When LiNi0.333Mn0.333Co0.333O2 (ceramic, layered hexagonal, approximate value, up to 500 °C, near-stoichiometric Li content, for Li) is measured, the activation energy of diffusion is 0.8 eV.
When NbH0.830 (β, for H, 163 to 193 K) is measured, the activation energy of diffusion is 0.21 eV.
Researchers measured Zn (P63/mmc, hcp, for Cu) and found that its activation energy of diffusion is 1.3 eV.
Researchers measured Si (substitutional Ni, limited validity, for Ni, 723 to 1073 K) and found that its activation energy of diffusion is 1.9 eV.
Researchers measured SiO2 (amorphous, film, from ion drift mobility, for K) and found that its activation energy of diffusion is 1 eV.
When Si (for Ge) is measured, the activation energy of diffusion is 5.3 eV.
When CoSi2 (film, lattice diffusion, for B) is measured, the activation energy of diffusion is 2.1 eV.
Researchers measured Fe (α, for P, 1123 to 1313 K) and found that its activation energy of diffusion is 2.4 eV.
Researchers measured ZnO (deuterium (2H) from plasma exposure, bulk sample, large uncertainty, for H, 373 to 573 K) and found that its activation energy of diffusion is 0.17 eV.
Researchers measured InAs (F-43m, zincblende, for Sn) and found that its activation energy of diffusion is 1.2 eV.
Researchers measured (InO1.5)0.99(ZrO2)0.01 (ceramic, for O, 786 to 1255 K) and found that its activation energy of diffusion is 1.8 eV.
Researchers measured InSb (average D typical of high concentration, for Cd) and found that its activation energy of diffusion is 1.2 eV.
Researchers measured InAs (for Cd) and found that its activation energy of diffusion is 1.2 eV.
Researchers measured Al (chemical diffusion from eutectic, for Cu, 713 to 813 K) and found that its activation energy of diffusion is 1.5 eV.
Researchers measured Nb (effective, alloy with 0.6 at.% H and 0.44 at.% N, for H, 250 to 330 K) and found that its activation energy of diffusion is 0.11 eV.
When MgO (for O) is measured, the activation energy of diffusion is 2.7 eV.